Measured properties

- MoB2 (hexagonal): density (measured) 8 g/cm³
- Na2CO3(H2O)10 (290 K): density (measured) 1.446 g/cm³
- WAl5 (δ, hexagonal MoAl5-type): density (measured) 5.71 g/cm³
- AmO2 (Fm-3m, fluorite): density (measured) 11.68 g/cm³
- FeF3 (R-3c, D0_12): density (measured) 3.52 g/cm³
- AlO(OH) (diaspore, approximate specific gravity of mineral): density (measured) 3.4 g/cm³
- Mg(OH)2 (hexagonal, 298 K): density (measured) 2.37 g/cm³
- Be2BO3(OH) (hambergite, orthorhombic): density (measured) 2.36 g/cm³
- Si3N4 (film, buried layer by nitrogen implantation, annealed 1300 C): density (measured) 2.4 g/cm³
- As2O5 (amorphous): density (measured) 4.086 g/cm³
- Eu2SnS4 (orthorhombic, from X-ray cell): density (measured) 4.95 g/cm³
- PbFe12O19 (P63/mmc, magnetoplumbite): density (measured) 5.68 g/cm³
- CaMg(CO3)2 (dolomite, specific gravity of natural mineral): density (measured) 2.9 g/cm³
- RbTiOAsO4: density (measured) 4.018 g/cm³
- K2SiF6 (Fm-3m, hieratite, synthetic): density (measured) 2.665 g/cm³
- MgO (cubic, 298 K): density (measured) 3.5761 g/cm³
- NdFeO3 (orthorhombic perovskite): density (measured) 6.97 g/cm³
- TlBr (Pm-3m, powder, CsCl type, 301 K): density (measured) 7.453 g/cm³
- ZrGeTe (tetragonal, directly measured, not X-ray): density (measured) 7.51 g/cm³
- UO2.262: density (measured) 10.9 g/cm³
- Pb4FeSb6S14 (jamesonite): density (measured) 5.57 g/cm³
- Ag2S (β, cubic): density (measured) 7.2 g/cm³
- Sn (tetragonal, 293 K): density (measured) 7.3 g/cm³
- Cr23C6 (cubic, theoretical (fully dense)): density (measured) 6.99 g/cm³